Researchers measured FeF3 (rhombohedral α, canted antiferromagnet, critical-exponent fit of hyperfine field) and found that its Néel temperature is 363.12 K.